formula, source, density [g/cm³]
BiBr3 (specific gravity of crystals), measured, 5.604
"CaCuAlSi2O6(OH)3 (C2/m, papagoite, calculated from X-ray cell)", measured, 3.24
"KAl3Si3O10(OH)2 (C2/c, muscovite, calculated from unit cell)", measured, 2.83
VF4 (P21/m), measured, 3.15
K (293 K), measured, 0.8562
"CaAl2(Al2Si2O10)(OH)2 (C2/c, margarite-2M1)", measured, 3.069
Cr3P, measured, 6.501
"Zn (technically pure, 298 K)", measured, 7.18
"Cr7C3 (hexagonal, theoretical (fully dense))", measured, 6.92
"CaCO3 (Pnma, aragonite, natural, analysed, nearly pure)", measured, 2.936
"CaCu(OH)(AsO4) (P212121, conichalcite)", measured, 4.338
"Fe3(PO4)2(OH)2(H2O)4 (P21/c, whitmoreite, calculated from X-ray cell)", measured, 2.85
"Ca5(PO4)3OH (hydroxyapatite, natural mineral)", measured, 3.21
Eu8Ga16Ge30 (X-ray density from lattice parameters), measured, 6.1
Cu0.951Zn0.049 (5 wt% Zn), measured, 8.87
Sn (300 K), measured, 7.279
AgCl (293 K), measured, 5.56
"Cs2ZrCl6 (Fm-3m, cubic)", measured, 3.33
"FeTa2O6 (P42/mnm, tapiolite (trirutile), calculated from X-ray cell)", measured, 8.17
"FeS2 (marcasite, specific gravity of mineral)", measured, 4.89
SiO, measured, 2.24
SrI2(H2O)6 (298 K), measured, 2.672
"ThCl4 (I41/a, tetragonal)", measured, 4.64
Co0.15Fe2.85O4 (powder), measured, 5
"Fe3O4 (Fd-3m, magnetite, spinel, given as specific gravity)", measured, 5.14
"Ca2SiB5O9(OH)5 (P21/c, howlite, X-ray density)", measured, 2.62
"CaAl2Si2O8 (anorthite, 298 K)", measured, 2.762
"Th3Ge2 (P4/mbm, tetragonal)", measured, 10.48
LiAlSiO4 (eucryptite), measured, 2.667
"Pd78Cu6Si16 (amorphous, given as specific gravity, 298 K)", measured, 10.1
"KTbO2 (R-3m, powder, α-NaFeO2 type, directly measured, not X-ray density)", measured, 5.79
Cs3Cu2Sr(CNS)7 (tetragonal), measured, 2.882